Reported measurements

## Pb0.95La0.05(Zr0.5Ti0.5)0.9875O3 (ceramic, tetragonal perovskite, single-domain spontaneous value, not remanent)
Measured results
spontaneous polarisation: 65 μC/cm²

## NaNH4SO4(H2O)2 (along [001])
Measured results
spontaneous polarisation: 0.15 μC/cm²

## Bi0.85Ca0.15Ti0.25625Fe0.6375Mg0.10625O3 (perovskite, 298 K)
Measured results
spontaneous polarisation: 66 μC/cm²

## SbSBr (approximate, ferroelectric phase)
Measured results
spontaneous polarisation: 7.5 μC/cm²

## BaTiO3 (film, heteroepitaxial, compressive biaxial strain, highest value reached, 298 K)
Measured results
spontaneous polarisation: 70 μC/cm²

## PbTiO3 (film, tetragonal)
Measured results
spontaneous polarisation: 48 μC/cm²

## Pb0.7Ca0.3Co0.02W0.02Ti0.96O3 (ceramic)
Measured results
spontaneous polarisation: 42 μC/cm²

## Ba2NaNb5O15 (orthorhombic, along c)
Measured results
spontaneous polarisation: 40 μC/cm²

## NaNO2 (140 K)
Measured results
spontaneous polarisation: 10 μC/cm²

## YMnO3 (approximate)
Measured results
spontaneous polarisation: 6 μC/cm²

## BaTiO3 (perovskite, maximum value)
Measured results
spontaneous polarisation: 25 μC/cm²

## Pb(Zr0.52Ti0.48)O3 (film, polycrystalline sputtered film on SiO2, nominal composition)
Measured results
spontaneous polarisation: 21.6 μC/cm²

## LiH3(SeO3)2 (monoclinic, along perpendicular to [001])
Measured results
spontaneous polarisation: 15 μC/cm²

## BaTiO3 (at the Curie point)
Measured results
spontaneous polarisation: 18 μC/cm²

## KH2AsO4
Measured results
spontaneous polarisation: 5 μC/cm²

## SrBi2Ta2O9 (film, layered perovskite, approximate value)
Measured results
spontaneous polarisation: 10 μC/cm²

## TbMnO3 (Pnma)
Measured results
spontaneous polarisation: 0.08 μC/cm²

## NH4In(SO4)2(H2O)12 (alum, 125 K)
Measured results
spontaneous polarisation: 1.2 μC/cm²

## LiTaO3 (along polar axis, well below Curie temperature, along c)
Measured results
spontaneous polarisation: 50 μC/cm²

## PbTiO3 (298 K)
Measured results
spontaneous polarisation: 75 μC/cm²

## Ca3CoMnO6
Measured results
spontaneous polarisation: 0.009 μC/cm²

## KH2AsO4 (either room-temperature or maximum value)
Measured results
spontaneous polarisation: 5 μC/cm²

## HCl (solid, constant up to the transition temperature)
Measured results
spontaneous polarisation: 1.2 μC/cm²

## LiCu2O2 (Pnma, approximate maximum, spin-spiral induced)
Measured results
spontaneous polarisation: 0.0008 μC/cm²